Experimental results

CdDy2Te4 (Fd-3m, spinel, incongruent) was studied experimentally, and its melting point equals 1000 °C.

K2PbCl4 (incongruent) was studied experimentally, and its melting point equals 490 °C.

As measured, Na2MoO4 (after dehydration of the dihydrate) is found to have a melting point of 687 °C.

As measured, Mg2Al4Si5O18 is found to have a melting point of 1470 °C.

As measured, InP (under equilibrium phosphorus pressure of 27.3 atm) is found to have a melting point of 1059 °C.

Ni (cubic) was studied experimentally, and its melting point equals 1453 °C.

As measured, YbBa2Cu3O7 (incongruent (peritectic decomposition), in air, oxygen content nominal) is found to have a melting point of 950 °C.

SmBr3 was studied experimentally, and its melting point equals 640 °C.